Measured properties

Experiment gives SnSe (p-type) a band gap of 1.0 eV.

Experiment gives SiC (F-43m, beta (cubic), approximate value) a band gap of 2.2 eV.

Experiment gives ZnO (P63mc, wurtzite) a band gap of 3.15 eV.

Experiments find that C (Fd-3m, diamond, 300 K) has a band gap of 5.2 eV.

Experiment gives Bi0.82Sb0.18 (thermal gap, low temperature, resistance vs temperature) a band gap of 0.01 eV.

Experiment gives Ga0.40In0.60As0.85P0.15 (lattice-matched to InP) a band gap of 0.8 eV.

Experiment gives CdS (direct, stoichiometric, approximate) a band gap of 2.4 eV.

Experiments find that AlSb (indirect, low temperature) has a band gap of 1.65 eV.

Experiment gives SnS2 (PbI2 type, bulk) a band gap of 2.4 eV.

Experiment gives Fe0.5Ni0.5Sb3 (skutterudite, approximate) a band gap of 0.16 eV.

Experiments find that CsInSnSe4 (orthorhombic) has a band gap of 2.15 eV.

Experiment gives InP (F-43m, polycrystal, zincblende, direct, Zn-doped p-type, photoemission, 300 K) a band gap of 1.34 eV.

Experiments find that EuS (4f7 states to bottom of 5d conduction band) has a band gap of 1.65 eV.

Experiments find that PbS (77 K) has a band gap of 0.31 eV.

Experiment gives Cu2Se (Fm-3m, α) a band gap of 1.25 eV.

Experiments find that Ga0.32In0.68As (film, lattice-mismatched layer on InP with step-graded buffer, spectral response) has a band gap of 0.58 eV.